Measured properties

compound	Schottky barrier for electrons (measured) [eV]
In0.1Ga0.9N (film, 6e+17 carriers per cm³, n-type, contact annealed at 400 C, with Ir)	0.84
GaN (approximate value, with Ni)	0.7
ZnO (film, mean barrier height, laterally fluctuating barrier, 210-293 K, with Pd)	1.1